Experimental results

[measured] Ge (300 K): linear thermal expansion coefficient = 5.82 10⁻⁶/K
[measured] Gd0.99Nd0.01VO4 (I41/amd, zircon, Nd-doped, nominally 1 at%, along c): linear thermal expansion coefficient = 6.3 10⁻⁶/K
[measured] La0.98Sr0.02NbO4 (I41/a, tetragonal scheelite-type, average above the monoclinic-tetragonal transition; slightly oxygen-deficient (O4-delta)): linear thermal expansion coefficient = 9.1 10⁻⁶/K
[measured] BaPrCo1.9Sc0.1O6 (double perovskite, oxygen-deficient (O6-delta), low-temperature range, 303 to 573 K): linear thermal expansion coefficient = 16 10⁻⁶/K